## (NH4)2PtCl6 (288 to 298 K)
Lab-measured results
density: 3.06 g/cm³

## NaAlSi3O8 (albite, average specific gravity of natural mineral)
Lab-measured results
density: 2.62 g/cm³

## CaFeSi2O6 (hedenbergite, relative density of natural mineral)
Lab-measured results
density: 3.5 g/cm³

## Cd
Lab-measured results
density: 8.749 g/cm³